Values from experiment

## CaSO4(H2O)2 (gypsum)
Experimental results
thermal conductivity: 1.5 W/(m K)

## KI (polycrystal, pressed at 8,000 atm, 273 K)
Experimental results
thermal conductivity: 2.9 W/(m K)

## Ti2SC (298 K)
Experimental results
thermal conductivity: 60 W/(m K)

## MgO (ceramic, 1473 K)
Experimental results
thermal conductivity: 5.8 W/(m K)

## Ta (300 K)
Experimental results
thermal conductivity: 52 W/(m K)

## B (polycrystal, 200 K)
Experimental results
thermal conductivity: 52 W/(m K)

## V (high purity, electrotransport purified, 298 K)
Experimental results
thermal conductivity: 35 W/(m K)

## Hf (polycrystal, 1800 K)
Experimental results
thermal conductivity: 22 W/(m K)

## Y2SiO5 (along b, 88 K)
Experimental results
thermal conductivity: 16 W/(m K)

## Ge0.73Si0.27 (solid solution, 27% Si)
Experimental results
thermal conductivity: 7.5 W/(m K)

## Si (lattice part, doped to Seebeck coefficient of 200 uV/K, 298 K)
Experimental results
thermal conductivity: 113 W/(m K)

## SiC (n-type, 1e19 cm-3 impurity, 300 K)
Experimental results
thermal conductivity: 418 W/(m K)

## Yb0.45Y2.55Al5O12 (152 K)
Experimental results
thermal conductivity: 11 W/(m K)

## CuO (ceramic, bulk density 6.76 g/cm3, 366 K)
Experimental results
thermal conductivity: 16 W/(m K)

## Te (A8, along c)
Experimental results
thermal conductivity: 4 W/(m K)

## H2O (ice, approximate value, 263 to 273 K)
Experimental results
thermal conductivity: 2 W/(m K)

## Be3Al2Si6O18 (beryl, natural aquamarine, along c, 311 K)
Experimental results
thermal conductivity: 5.5 W/(m K)

## Tl2Te (polycrystal, lattice part, hot-pressed, approximate)
Experimental results
thermal conductivity: 0.5 W/(m K)

## Fe0.995Ni0.005Si2 (Cmce, polycrystal, β, 96.2% dense, arc-melted and heat-treated, 300 K)
Experimental results
thermal conductivity: 8.6 W/(m K)

## WC (hexagonal)
Experimental results
thermal conductivity: 121 W/(m K)

## U (Im-3m, γ, bcc, 1100 K)
Experimental results
thermal conductivity: 46 W/(m K)

## Dy2Zr2O7 (Fm-3m, ceramic, fluorite, corrected for 2-5% porosity, 473 K)
Experimental results
thermal conductivity: 1.4 W/(m K)

## VC0.87 (Fm-3m, B1 (NaCl))
Experimental results
thermal conductivity: 9.7 W/(m K)

## Sn (white, 273 K)
Experimental results
thermal conductivity: 63 W/(m K)

## Bi2Te3 (n-type, n(77 K) = 3e17 cm-3, 300 K)
Experimental results
thermal conductivity: 2.9 W/(m K)

## Sb2Te3 (film, 7.7e+19 carriers per cm³, stoichiometric thin film, total, 298 K)
Experimental results
thermal conductivity: 0.17 W/(m K)

## Mn (nominally 99% pure, 200 K)
Experimental results
thermal conductivity: 7.2 W/(m K)

## SiO2 (amorphous, fused quartz, 673 K)
Experimental results
thermal conductivity: 1.9 W/(m K)

## Os (residual resistivity 16.7 nohm cm, along c, 10 K)
Experimental results
thermal conductivity: 1400 W/(m K)

## TiB2 (773 K)
Experimental results
thermal conductivity: 81 W/(m K)

## Be (P63/mmc, 500 K)
Experimental results
thermal conductivity: 140 W/(m K)

## SiC (298 K)
Experimental results
thermal conductivity: 145 W/(m K)